Measured properties

Task: give the experimental result for Mn2AsO4(OH) (P21/c, at 589 nm, sarkinite, middle principal value).
Answer: refractive index 1.807

Q: What refractive index has been measured for KBrO3 (R3m, at 589 nm, trigonal, in the basal plane)?
A: 1.678.

Q: What refractive index has been measured for CdHg(SCN)4 (at 435.8 nm, along c, 293 K)?
A: 1.8069.

Q: What refractive index has been measured for NH4H2PO4 (at 632.816 nm, relative to air, along c, 298 K)?
A: 1.4773.

Q: What refractive index has been measured for KAl3Si3O10(OH)2 (at 601 nm, muscovite, slow ray, thin mica sheet, in the basal plane)?
A: 1.599.

Task: give the experimental result for MnO (Fm-3m, at 589 nm, rock-salt).
Answer: refractive index 2.18

Q: What refractive index has been measured for ZrO2 (P21/c, at 589 nm, baddeleyite, single value)?
A: 2.19.

Task: give the experimental result for K6BAl4Si6O20(OH)4Cl (at 589 nm, kalborsite).
Answer: refractive index 1.525

Q: What refractive index has been measured for Nb2O5 (film, at 550 nm, wavelength approximate)?
A: 2.2.

Task: give the experimental result for PbS (Fm-3m, at 589 nm, galena).
Answer: refractive index 4.3

Q: What refractive index has been measured for ZrO2 (at 589 nm, monoclinic, middle principal value)?
A: 2.236.

Task: give the experimental result for CaAl12O19 (at 589 nm, hexagonal, along c).
Answer: refractive index 1.75

Task: give the experimental result for Na2Si2O5 (at 589 nm, natrosilite, greatest principal value).
Answer: refractive index 1.521

Task: give the experimental result for CuCl2(H2O)2 (single listed value).
Answer: refractive index 1.684

Q: What refractive index has been measured for AsS (at 671 nm, realgar, lithium light, least principal value)?
A: 2.46.

Task: give the experimental result for W (at 484 nm, 298 K).
Answer: refractive index 3.45

Task: give the experimental result for SrCr2O7(H2O)3 (at 589 nm, greatest principal value, 298 K).
Answer: refractive index 1.812

Task: give the experimental result for PbWO4 (at 510 nm).
Answer: refractive index 2.2

Task: give the experimental result for Al2SiO5 (Pnma, at 589 nm, sillimanite, greatest principal value).
Answer: refractive index 1.677

Q: What refractive index has been measured for MgAl2O4 (Fd-3m, at 578 nm, spinel)?
A: 1.719.

Task: give the experimental result for Mg2SiO4 (at 589 nm, forsterite, natural, 0-10 mol% fayalite, greatest principal value).
Answer: refractive index 1.67

Q: What refractive index has been measured for MgSO4(H2O) (at 589 nm, kieserite, single listed index)?
A: 1.533.

Task: give the experimental result for (CaO)2(Al2O3)(H2O)8 (at 589 nm, α2, along c).
Answer: refractive index 1.505

Q: What refractive index has been measured for CaAl2(CO3)2(OH)4(H2O)6 (at 589 nm, para-alumohydrocalcite, least principal value)?
A: 1.473.

Task: give the experimental result for Fe7Si8O22F2 (at 589 nm, cummingtonite, monoclinic, middle principal value).
Answer: refractive index 1.676

Q: What refractive index has been measured for NaAl3(PO4)2(OH)4 (at 589 nm, brazilianite, middle principal value)?
A: 1.61.

Q: What refractive index has been measured for KTaO3 (cubic (m3m))?
A: 2.24.

Q: What refractive index has been measured for Nd2O3 (film, near-infrared)?
A: 1.93.

Task: give the experimental result for Si (at 3800 nm).
Answer: refractive index 3.427

Q: What refractive index has been measured for SrSiO3 (at 589 nm, monoclinic, greatest principal value)?
A: 1.637.

Task: give the experimental result for CaF2 (Fm-3m, at 1571.5 nm, fluorite, 291 K).
Answer: refractive index 1.426

Task: give the experimental result for In (at 500 nm).
Answer: refractive index 1.02